Laboratory data

Q: What birefringence has been measured for Pb5(PO4)3Cl (at 589 nm, pyromorphite, uniaxial negative)?
A: 0.01.

Q: What birefringence has been measured for S (at 589 nm, orthorhombic)?
A: 0.29.

Q: What birefringence has been measured for Ca2Al2SiO7 (at 589 nm, gehlenite, approximate value)?
A: 0.011.

Task: give the experimental result for Be3Al2(SiO3)6 (beryl, morganite variety).
Answer: birefringence 0.008

Q: What birefringence has been measured for Ca4Al6Si6O24CO3 (meionite)?
A: 0.039.

Task: give the experimental result for Rb2Fe(SeO4)2(H2O)6 (at 589 nm, monoclinic Tutton's salt).
Answer: birefringence 0.019

Task: give the experimental result for SiC (at 589 nm, hexagonal (synthetic moissanite)).
Answer: birefringence 0.043

Q: What birefringence has been measured for BaSO4 (at 589 nm, barite, greatest minus least index)?
A: 0.012.

Q: What birefringence has been measured for Al2SiO5 (at 589 nm, andalusite, maximum birefringence)?
A: 0.011.

Task: give the experimental result for KMgBr3(H2O)6 (at 589 nm).
Answer: birefringence 0.05

Task: give the experimental result for Te.
Answer: birefringence 1.4

Task: give the experimental result for TiO2.
Answer: birefringence 0.29

Q: What birefringence has been measured for NaAl3Si3O10(OH)2 (at 589 nm, paragonite)?
A: 0.03.

Task: give the experimental result for Na2Ca2Al6Si9O30(H2O)8 (at 589 nm, mesolite).
Answer: birefringence 0.001

Task: give the experimental result for Ca(UO2)2(PO4)2(H2O)10 (at 589 nm, autunite, uniaxial negative).
Answer: birefringence 0.024

Q: What birefringence has been measured for KAlSi3O8 (at 589 nm, microcline)?
A: 0.006.